{"formula": "Mn1.51Ti1.49O4 (Fd-3m, spinel)", "source": "measured", "unit cell": "a = 8.66 Å"}
{"formula": "MgTe (wurtzite)", "source": "measured", "unit cell": "a = 4.529 Å, c = 7.345 Å"}
{"formula": "NaMnP (P4/nmm, powder)", "source": "measured", "unit cell": "a = 4.086 Å, c = 6.884 Å"}
{"formula": "Cu2S (high-chalcocite (Cu2S II, hexagonal), 425 K)", "source": "measured", "unit cell": "a = 3.961 Å, c = 6.722 Å"}